Experimental results

## KAl3Si3O10(OH)2 (muscovite)
Experimental results
unit cell: a = 5.192 Å

## Cs0.7Na0.3AlSi2O6(H2O)0.3 (Ia-3d, pollucite)
Experimental results
unit cell: a = 13.682 Å

## HoNi5Ge3 (YNi5Si3 type)
Experimental results
unit cell: a = 19.05 Å, b = 3.856 Å

## UO4(H2O)2
Experimental results
unit cell: a = 6.51 Å, b = 4.21 Å, c = 8.78 Å

## TiSi2 (orthorhombic)
Experimental results
unit cell: a = 8.24 Å, b = 4.79 Å, c = 8.52 Å

## Th3.6U0.4(PO4)4P2O7 (powder)
Experimental results
unit cell: a = 12.851 Å, b = 10.41 Å, c = 7.061 Å

## KZnF3 (perovskite, distorted perovskite, multiple cell)
Experimental results
unit cell: a = 8.1 Å, b = 8.1 Å, c = 8.1 Å

## CaCu5 (P6/mmm, CaCu5 type)
Experimental results
unit cell: a = 5.1 Å, c = 4.1 Å